Reported measurements

- C (monolayer, graphene, 1s, neutral (undoped) graphene, for C): core-level binding energy (experimental) 284.4 eV
- W (5s, for W): core-level binding energy (experimental) 74 eV
- Cu (3p1/2, relative to Fermi level, for Cu): core-level binding energy (experimental) 77.3 eV
- LiBF4 (Li 1s, for Li): core-level binding energy (experimental) 57 eV
- RbF (3d3/2, for Rb): core-level binding energy (experimental) 112.3 eV
- CaCO3 (Ca 2p3/2, charge-corrected, for Ca): core-level binding energy (experimental) 346.9 eV
- Ga2O3 (film, β, 2p1/2, for Ga): core-level binding energy (experimental) 1144.4 eV
- C (diamond, C 1s, for C): core-level binding energy (experimental) 285.2 eV